Reported measurements

According to lab measurements, SiO2 (amorphous, 400 K) has a thermal conductivity of 1.51 W/(m K). In the laboratory, Al (polycrystal, 99.99% Al, annealed, 293 K) shows a thermal conductivity of 243 W/(m K). In the laboratory, Ni (573 K) shows a thermal conductivity of 67.3 W/(m K). According to lab measurements, H2 (solid, parahydrogen with low orthohydrogen content, smoothed recommended values, 5 K) has a thermal conductivity of 55 W/(m K). In the laboratory, Pt (273 K) shows a thermal conductivity of 69.7 W/(m K). In the laboratory, PbTe shows a thermal conductivity of 2.8 W/(m K). According to lab measurements, Si (300 K) has a thermal conductivity of 159 W/(m K). In the laboratory, (ZrO2)0.9548(Y2O3)0.0452 (1273 K) shows a thermal conductivity of 2.12 W/(m K). According to lab measurements, SiC (ceramic, sintered and HIP-densified, 98% SiC, zero porosity, 873 K) has a thermal conductivity of 50 W/(m K). In the laboratory, C (graphene, bilayer graphene with PMMA residue, in the basal plane, 298 K) shows a thermal conductivity of 560 W/(m K). In the laboratory, CoSi2 (along [111], 360 K) shows a thermal conductivity of 38.1 W/(m K). In the laboratory, Ge (Fd-3m, diamond, 293 K) shows a thermal conductivity of 61 W/(m K). According to lab measurements, Pt (293 K) has a thermal conductivity of 71.4 W/(m K). In the laboratory, Ti (99.0% purity, 298 K) shows a thermal conductivity of 18 W/(m K). In the laboratory, CsCdBr3 (P63/mmc, hexagonal, 298 K) shows a thermal conductivity of 0.3 W/(m K). According to lab measurements, AlN (ceramic, microwave sintered 1800 °C, 5 wt% Y2O3 sintering aid, oxygen-rich powder) has a thermal conductivity of 122 W/(m K). In the laboratory, Cu2Se (298 K) shows a thermal conductivity of 1.57 W/(m K). In the laboratory, Pd (pure, 83.15 K) shows a thermal conductivity of 76.758 W/(m K). In the laboratory, YAlO3 (Nd-doped) shows a thermal conductivity of 11 W/(m K). According to lab measurements, Na (294.35 K) has a thermal conductivity of 133 W/(m K). According to lab measurements, Sm2(Zr0.8Ce0.2)2O7 (ceramic, defect fluorite, average over temperature) has a thermal conductivity of 1.64 W/(m K). According to lab measurements, Be (127 um diameter fiber) has a thermal conductivity of 150 W/(m K). According to lab measurements, Si3N4 (ceramic, commercial hot-pressed ceramic) has a thermal conductivity of 29 W/(m K). According to lab measurements, Al2O3 (ruby, Cr-doped laser rod material) has a thermal conductivity of 42 W/(m K).